Laboratory data

Experiment gives Pu (α, monoclinic, along principal axis 3, perpendicular to b and axis 1, 294 to 377 K) a linear thermal expansion coefficient of 28 10⁻⁶/K.

Experiments find that MgSiO3 (clinoenstatite, mean up to 1000 C, approximate) has a linear thermal expansion coefficient of 13.5 10⁻⁶/K.

Experiments find that InSb (473 K) has a linear thermal expansion coefficient of 5.5 10⁻⁶/K.

Experiment gives Sn (I41/amd, β, along c, 273 K) a linear thermal expansion coefficient of 28.4 10⁻⁶/K.

Experiments find that KCl (Fm-3m) has a linear thermal expansion coefficient of 37.4 10⁻⁶/K.

Experiment gives Zn (in the basal plane, 4 K) a linear thermal expansion coefficient of -0.003 10⁻⁶/K.

Experiment gives Ce (8 K) a linear thermal expansion coefficient of -6.8 10⁻⁶/K.

Experiments find that Y (polycrystal, hcp, typical values, averaged from single-crystal data, 1200 K) has a linear thermal expansion coefficient of 12.8 10⁻⁶/K.

Experiments find that Al2O3 (along c, 273 to 900 K) has a linear thermal expansion coefficient of 8.19 10⁻⁶/K.

Experiment gives Ru (in the basal plane, 523 K) a linear thermal expansion coefficient of 6.4 10⁻⁶/K.

Experiment gives Cu (oxygen-free copper) a linear thermal expansion coefficient of 16.8 10⁻⁶/K.

Experiments find that Tb (300 K) has a linear thermal expansion coefficient of 9.5 10⁻⁶/K.

Experiments find that W (commercially pure, 298 K) has a linear thermal expansion coefficient of 4.5 10⁻⁶/K.

Experiment gives C (polycrystal, graphite, fired graphite, 293 to 373 K) a linear thermal expansion coefficient of 8 10⁻⁶/K.

Experiment gives NiO a linear thermal expansion coefficient of 14 10⁻⁶/K.

Experiments find that U (α, orthorhombic, along a, 298 to 923 K) has a linear thermal expansion coefficient of 36.7 10⁻⁶/K.